{"formula": "Li0.4Cs1.4Al1.8Si4.2O12 (pollucite, 473 to 973 K)", "source": "measured", "linear thermal expansion coefficient [10⁻⁶/K]": 0.55}
{"formula": "V5Si3 (tetragonal)", "source": "measured", "linear thermal expansion coefficient [10⁻⁶/K]": 9.4}
{"formula": "SiO2 (amorphous, fused silica, 273 to 303 K)", "source": "measured", "linear thermal expansion coefficient [10⁻⁶/K]": 0.42}
{"formula": "CdTe (300 K)", "source": "measured", "linear thermal expansion coefficient [10⁻⁶/K]": 5}